By experiment, one obtains for LiH2PO4 a unit cell of a = 6.871 Å, b = 7.645 Å, c = 6.244 Å.